Experiments find that SnS (herzenbergite, for Sn, 298 K) has a quadrupole splitting of 0.85 mm/s.

Experiment gives Nd3Fe24.5Cr4.5 (Fe site group 3 of 5, for Fe, 4.2 K) a quadrupole splitting of 0.08 mm/s.